Measured properties

| composition | Vickers hardness [kgf/mm²], experimental |
|---|---|
| Mg80Y10Cu10 (amorphous, melt-spun ribbon) | 218 |
| TiC (approximate) | 2800 |
| Rh (annealed) | 100 |
| TiN (film, PVD coating) | 2200 |
| Fe80P13C7 (amorphous, 298 K) | 760 |
| BiI3 (R-3, rhombohedral, layered) | 17.7 |
| C (Fd-3m, diamond) | 8400 |
| Zr (polycrystal, electric-arc melted, 735 ppm O, 71 ppm N) | 180 |
| Ca5(PO4)3OH (ceramic, hydroxyapatite, typical value, medical grade ceramic) | 500 |
| Fe78B13Si9 (amorphous) | 900 |
| TiC (cubic fcc, 298 K) | 3200 |
| RbBr (doped with 0.31 mol% Sr2+) | 12.4 |
| Cu (polycrystal, annealed) | 45 |
| FeZn7 (δ1, HV0.05, compact δ1 layer in hot-dip galvanized coating) | 355 |
| Al2O3 (R-3c, corundum, HV1, average value) | 2800 |
| BN (cubic, approximate value, abrasive grain) | 5000 |
| Au (film, electroplated bump, annealed 200 C 0.5 h) | 116 |
| Mg (polycrystal, hot-extruded, longitudinal, >99.9% purity) | 40.1 |
| Al2O3 (ceramic, medical grade, density 3.94 g/cm3, grain size 4.5 um) | 1800 |
| Cd (100 g load, mechanically polished) | 19.5 |
| Fe3Mo3C (cubic M6C) | 1500 |
| WC (film, polycrystalline sputtered film) | 3200 |
| UO2 (Fm-3m, fluorite type) | 600 |
| Si3N4 | 3340 |